compound, source, Debye temperature [K]
"Gd (α, value at 0 K, elastic)", measured, 182
"Pb (from heat capacity near T = half theta, calorimetric)", measured, 85
"Ge (zero-temperature value, extrapolated from 4 K, elastic)", measured, 373.36
"LiCl (Fm-3m, NaCl type, diffraction, 298 K)", measured, 387
"PbS (from measured mean sound velocity, elastic, 300 K)", measured, 213
SrTiO3 (perovskite), measured, 490
"Cs (elastic, 298 K)", measured, 40
Tl2Ba2Ca2Cu3O10 (calorimetric), measured, 280
"Ti0.9258Mo0.0742 (bcc, from heat capacity at 1.1-4.3 K, calorimetric)", measured, 337
"W (from room-temperature elastic constants, elastic, 298 K)", measured, 384
Pb, measured, 94.6
MgO (limit as T approaches 0 K), measured, 946
"Ca (calorimetric, 118.4 K)", measured, 229
"Cu (extrapolated to 0 K, elastic, 0 K)", measured, 344.4
Pb (measured at about half the Debye temperature), measured, 105
"Al62Cu25.5Fe12.5 (icosahedral quasicrystal, Mackay-type, calorimetric)", measured, 350